In the laboratory, AuCu (tetragonal, pseudo-cubic cell, 4 atoms) shows a unit cell of a = 3.98 Å. In the laboratory, KYb(PO3)4 (monoclinic) shows a unit cell of a = 7.78 Å, b = 8.85 Å, c = 14.83 Å. In the laboratory, MgSiO3 (clinoenstatite, 298 K) shows a unit cell of a = 9.61 Å, b = 8.81 Å, c = 5.17 Å. In the laboratory, NbH (orthorhombic) shows a unit cell of a = 4.84 Å, b = 4.92 Å, c = 3.47 Å. According to lab measurements, GaN (P63mc, film, wurtzite, anisotropically strained a-plane film, in-plane c, grown at 1145 C) has a unit cell of c = 5.17 Å. According to lab measurements, DyCl3(H2O)6 (298 K) has a unit cell of a = 9.6 Å. According to lab measurements, LiNi0.5Mn1.5O4 (spinel) has a unit cell of a = 8.17 Å. According to lab measurements, Na3P11 (crystalline, oP56, 293 K) has a unit cell of a = 10.41 Å, b = 12.47 Å, c = 9.83 Å. According to lab measurements, ZrTe5 (powder, HfTe5 type, 293 K) has a unit cell of a = 3.99 Å, b = 14.53 Å, c = 13.72 Å. In the laboratory, Na2BeSi2O6 (chkalovite) shows a unit cell of a = 21.13 Å, b = 6.88 Å, c = 21.19 Å. According to lab measurements, Dy2OsB6 (powder, Y2ReB6 type) has a unit cell of a = 9.15 Å, b = 11.52 Å, c = 3.64 Å. In the laboratory, LaAlO3 (R-3c, rhombohedral perovskite) shows a unit cell of a = 5.37 Å, c = 13.11 Å.